Zr (standard enthalpy of atomisation from the element's standard state, not 0 K energy) | experimental | cohesive energy 599 kJ/mol
Cd (atomization enthalpy at 25 C, 298 K) | experimental | cohesive energy 111.8 kJ/mol
Sb (atomization enthalpy of standard state, 298 K) | experimental | cohesive energy 264.4 kJ/mol
Hf (atomisation enthalpy at 298 K, from standard state, 298 K) | experimental | cohesive energy 619.2 kJ/mol
Rb (standard enthalpy of atomization at 298 K, 298 K) | experimental | cohesive energy 82 kJ/mol
As (enthalpy of atomization) | experimental | cohesive energy 290 kJ/mol
K (sublimation enthalpy) | experimental | cohesive energy 89 kJ/mol
Po (atomization enthalpy at 298 K, 298 K) | experimental | cohesive energy 142 kJ/mol
Fe (heat of atomization) | experimental | cohesive energy 406 kJ/mol
Tl (standard enthalpy of atomisation, 298 K) | experimental | cohesive energy 182 kJ/mol
Y (sublimation enthalpy at 25 C, 298 K) | experimental | cohesive energy 417.32 kJ/mol
Pd (sublimation enthalpy at 298.15 K, 298 K) | experimental | cohesive energy 373 kJ/mol
Cr (sublimation enthalpy to atoms) | experimental | cohesive energy 397.5 kJ/mol
Cd (heat of atomization at 25 C, 298 K) | experimental | cohesive energy 112 kJ/mol
Sn (standard enthalpy of atomisation at 298 K, 298 K) | experimental | cohesive energy 302 kJ/mol
Hf (atomization enthalpy at 298 K, 298 K) | experimental | cohesive energy 619.2 kJ/mol
Pt (standard enthalpy of atomisation, 298 K) | experimental | cohesive energy 565 kJ/mol
C (graphite, atomization enthalpy at 298 K, 298 K) | experimental | cohesive energy 716.7 kJ/mol
Fe | experimental | cohesive energy 415 kJ/mol
Ta (sublimation enthalpy) | experimental | cohesive energy 780 kJ/mol
Ir (sublimation enthalpy at 298 K, 298 K) | experimental | cohesive energy 669.9 kJ/mol
Hg (solid, sublimation enthalpy at 0 K to monatomic gas, 0 K) | experimental | cohesive energy 64.44 kJ/mol
Ba (standard enthalpy of atomization at 298 K, 298 K) | experimental | cohesive energy 178 kJ/mol
Ta (enthalpy of atomisation at 298 K, not 0 K, 298 K) | experimental | cohesive energy 782 kJ/mol